Measured properties

Measurements on Pt (polycrystal, low-energy term of two-exponential fit, for Pt, 773 to 1998 K) yield an activation energy of diffusion of 254.5 kJ/mol.
Measurements on Nb (for O) yield an activation energy of diffusion of 112.67 kJ/mol.